{"formula": "Co(NO3)2(H2O)6 (305 K)", "source": "lab-measured", "heat capacity [J/(mol K)]": 454}
{"formula": "BaS (298 K)", "source": "lab-measured", "heat capacity [J/(mol K)]": 49.37}
{"formula": "As2Te3 (298 K)", "source": "lab-measured", "heat capacity [J/(mol K)]": 127.93}
{"formula": "Mg2Si (Fm-3m, C1, 298 K)", "source": "lab-measured", "heat capacity [J/(mol K)]": 67.84}
{"formula": "Ag2SO4 (298 K)", "source": "lab-measured", "heat capacity [J/(mol K)]": 131.5}
{"formula": "Na2CO3 (292.1 K)", "source": "lab-measured", "heat capacity [J/(mol K)]": 110}
{"formula": "Fe0.95O (wüstite, 298 K)", "source": "lab-measured", "heat capacity [J/(mol K)]": 48.13}
{"formula": "CaCl2(H2O)2 (298 K)", "source": "lab-measured", "heat capacity [J/(mol K)]": 176}
{"formula": "CaI2 (P-3m1, 298.15 K)", "source": "lab-measured", "heat capacity [J/(mol K)]": 77.2}
{"formula": "PbI2 (298 K)", "source": "lab-measured", "heat capacity [J/(mol K)]": 77.36}
{"formula": "Mg2Si (mean over 17-100 C, 290 to 373 K)", "source": "lab-measured", "heat capacity [J/(mol K)]": 70.29}
{"formula": "K4Fe(CN)6 (298 K)", "source": "lab-measured", "heat capacity [J/(mol K)]": 332}